Measured properties

Measurements on Fe0.2Mo0.8As (Pnma, MnP type) yield a density of 8.53 g/cm³.
Measurements on PbO (given as relative density) yield a density of 9.5 g/cm³.
By experiment, one obtains for GeTe (681 K) a density of 6.108 g/cm³.
By experiment, one obtains for Pu (Im-3m, ε, bcc, phase stable above 750 K) a density of 16.48 g/cm³.
Measurements on SiC (ceramic, hot-pressed, 298 K) yield a density of 3.2 g/cm³.
By experiment, one obtains for CaCO3 (Pnma, aragonite, given as specific gravity) a density of 2.94 g/cm³.
Measurements on Sr(Mg0.33Sb0.67)O3 (perovskite-type) yield a density of 5.93 g/cm³.
Measurements on TiC0.59N0.31 (Fm-3m, polycrystal, NaCl type) yield a density of 4.913 g/cm³.
Measurements on Mn2B yield a density of 7.19 g/cm³.
Measurements on As (α, grey, 298 K) yield a density of 5.7 g/cm³.
By experiment, one obtains for TiO2 (P42/mnm, rutile, synthetic gem, specific gravity) a density of 4.26 g/cm³.
By experiment, one obtains for SrY2S4 (I-43d, Th3P4 type) a density of 4.25 g/cm³.
By experiment, one obtains for Fe (theoretical density from lattice constants) a density of 7.875 g/cm³.
By experiment, one obtains for MgAl2O4 (cubic) a density of 3.6 g/cm³.
Measurements on Ca3Fe2Si3O12 (andradite) yield a density of 3.85 g/cm³.
By experiment, one obtains for Gd (at STP) a density of 7.87 g/cm³.